Measured properties

Task: give the experimental result for Sb (isothermal, 298 K).
Answer: bulk modulus 40.43 GPa

Q: What bulk modulus has been measured for MgSiO3 (pyroxene (enstatite))?
A: 108 GPa.

Task: give the experimental result for Cu0.706Zn0.294 (70-30 brass by weight).
Answer: bulk modulus 108 GPa

Q: What bulk modulus has been measured for SiC (α)?
A: 221 GPa.

Task: give the experimental result for Al4.5Si1.5O9.75 (Pbam, ceramic, mullite, 0.4% porosity).
Answer: bulk modulus 172.4 GPa

Q: What bulk modulus has been measured for Ir (Fm-3m, fcc, pressure derivative fixed at 4.0, 300 K)?
A: 354 GPa.

Q: What bulk modulus has been measured for RbVO3 (isothermal, linear P-V fit)?
A: 42.9 GPa.

Q: What bulk modulus has been measured for BP (cubic)?
A: 165 GPa.